Measured properties

Mo (at 476.8 nm) by measurement -> refractive index 3.2
Ta2O5 (film, at 630 nm, crystalline, annealed at 750 C, 0.15 um thick) by measurement -> refractive index 2.1
BaF2 (at 500 nm, 298 K) by measurement -> refractive index 1.5
LiInS2 (at 425 nm, along b) by measurement -> refractive index 2.3